Reported measurements

KI (298 K) by measurement -> formation enthalpy -327.65 kJ/mol
Yb(NO3)3(H2O)4 (tetrahydrate) by measurement -> formation enthalpy -2421.9 kJ/mol
CaSO4(H2O)0.5 (β, fine-grained, 298 K) by measurement -> formation enthalpy -1574.6 kJ/mol
Ta2Si (298 K) by measurement -> formation enthalpy -125.6 kJ/mol
LaCl3 (hexagonal) by measurement -> formation enthalpy -1073.2 kJ/mol
MgCl2 (standard enthalpy, from Born-Haber cycle data) by measurement -> formation enthalpy -642 kJ/mol
LuCl3 (298 K) by measurement -> formation enthalpy -985.7 kJ/mol
TiBr4 (298 K) by measurement -> formation enthalpy -619.6 kJ/mol
Hg2F2 (298 K) by measurement -> formation enthalpy -497 kJ/mol
Hg(CNO)2 by measurement -> formation enthalpy 267.7 kJ/mol
Fe2O3 (298.15 K) by measurement -> formation enthalpy -824.25 kJ/mol
KAl3Si3O10(OH)2 (muscovite, ordered, 298.15 K) by measurement -> formation enthalpy -5990 kJ/mol
P2O5 (from red phosphorus, 298 K) by measurement -> formation enthalpy -1546 kJ/mol
Al7Cr (θ) by measurement -> formation enthalpy -107 kJ/mol
FeSO4(NH3)2 (298 K) by measurement -> formation enthalpy -1181.1 kJ/mol
B2O3 (from combustion enthalpy of the element) by measurement -> formation enthalpy -1270 kJ/mol